Cu3Al4(PO4)3(OH)9(H2O)4 (zapatalite, calculated from X-ray cell) by measurement -> density 3.017 g/cm³
Mn4B by measurement -> density 6.87 g/cm³
MnSO4(H2O)5 (P-1, jokokuite) by measurement -> density 2.094 g/cm³
Pb6SO4F10 (F222, pseudograndreefite, calculated from X-ray cell) by measurement -> density 7.08 g/cm³
CuPbTeO5 (monoclinic, calculated from X-ray cell) by measurement -> density 7.548 g/cm³
TeCl4 (298 K) by measurement -> density 3 g/cm³
Ta2Be17 by measurement -> density 5.041 g/cm³
BiFeO3 by measurement -> density 8.37 g/cm³